HfN (300 K) by measurement -> thermal conductivity 19 W/(m K)
Sn24P19.3I8 (cationic clathrate, total) by measurement -> thermal conductivity 1.5 W/(m K)
U0.8Pu0.2N (Fm-3m, NaCl type, 1000 K) by measurement -> thermal conductivity 15.8 W/(m K)
Fe0.5Ni0.5Sb3 (skutterudite, lattice part, approximate) by measurement -> thermal conductivity 3 W/(m K)
Ta (2500 K) by measurement -> thermal conductivity 65.6 W/(m K)
Ho (polycrystal, 273.2 K) by measurement -> thermal conductivity 16 W/(m K)
Ti2AlC (298 K) by measurement -> thermal conductivity 46 W/(m K)
Sb (373 K) by measurement -> thermal conductivity 22 W/(m K)